Measured properties

formula, source, hole mobility [m²/(V s)]
InSb (298 K), measured, 0.075
"Bi0.92Sb0.08 (3.2e+17 carriers per cm³, cyclotron mobility, magnetic field along x1, p-type, 0.01% Sn, 77 K)", measured, 7.69
"InAs (intrinsic, 300 K)", measured, 0.045
Si0.5Ge0.5 (300 K), measured, 0.013
"SiC (F-43m, β, zincblende, highest reported value, Hall, 300 K)", measured, 0.002
Ge (300 K), measured, 0.2
"SiC (P63mc, 4H, undoped, 300 K)", measured, 0.012
"CdTe (highest value, Hall, 300 K)", measured, 0.006